Values from experiment

- MnO (Fm-3m, rocksalt): Néel temperature (measured) 118 K
- Mn2SiO4: Néel temperature (measured) 50 K
- BaCu2Ge2O7: Néel temperature (measured) 8 K
- YBa2Cu3O6.1: Néel temperature (measured) 410 K
- USb2 (P4/nmm): Néel temperature (measured) 203 K
- CoBr2 (CdI2 type): Néel temperature (measured) 19 K
- Er (P63/mmc, hcp, to sinusoidal state): Néel temperature (measured) 80 K
- CoBr2(H2O)6: Néel temperature (measured) 3.2 K